C (Fd-3m, diamond, donor, optical threshold, for nitrogen pair (A aggregate)) by measurement -> defect level below the conduction band 4.05 eV
Si (acceptor, interstitial, for Mn) by measurement -> defect level below the conduction band 0.12 eV
Si (double donor, (0/+) level, emission energy, average over donor family, for oxygen thermal donor) by measurement -> defect level below the conduction band 0.07 eV
Si (acceptor, 0/-, irradiated n-type, for vacancy-oxygen pair) by measurement -> defect level below the conduction band 0.17 eV
Si (shallower of two divacancy electron traps, for divacancy) by measurement -> defect level below the conduction band 0.22 eV
Ge (donor, from temperature dependence of spike magnitude, 3E15 Sb per cm3, for Sb) by measurement -> defect level below the conduction band 0.0098 eV
GaAs (donor, low concentration, for Se) by measurement -> defect level below the conduction band 0.006 eV
Si (V-V(2-) charge state, for divacancy) by measurement -> defect level below the conduction band 0.23 eV